Table 3. Gap of some solids
Material	Eg (eV)
Ba0.6Sr0.4TiO3	3.1
Cu₂BaSnSe₂S₂	1.63